compound & method & birefringence \\
\hline
Na2SO4 (thenardite) & experiment & 0.013 \\
LiMnPO4 (at 589 nm, lithiophilite) & experiment & 0.01 \\
CaMgSiO4 (at 589 nm, monticellite) & experiment & 0.02 \\
Al2O3 (at 589 nm, corundum, ruby, Cr-bearing gem) & experiment & 0.009 \\
Mg3B7O13Cl (at 589 nm, boracite) & experiment & 0.011 \\
SiO2 (quartz, amethyst quartz) & experiment & 0.009 \\
CaMnSiO4 (Pnma, at 589 nm, glaucochroite, olivine type, natural mineral) & experiment & 0.051 \\
NaAl3(PO4)2(OH)4 (at 589 nm, brazilianite) & experiment & 0.021 \\
Fe3(PO4)2(H2O)8 (at 589 nm, vivianite) & experiment & 0.047 \\
Na4Sn5O2S10(H2O)20 (at 589 nm) & experiment & 0.0019 \\
CaAl2Si4O12(H2O)4 (at 589 nm, laumontite) & experiment & 0.012 \\
Fe2Al4(SiO4)2O2(OH)4 (chloritoid) & experiment & 0.01 \\
KAlSi3O8 (at 589 nm, microcline) & experiment & 0.006 \\
CaTiSiO5 (at 589 nm, titanite) & experiment & 0.134 \\
NaCaBeSi2O6F (at 589 nm, leucophanite) & experiment & 0.027 \\
ZrSiO4 (I41/amd, zircon, high zircon (non-metamict)) & experiment & 0.06 \\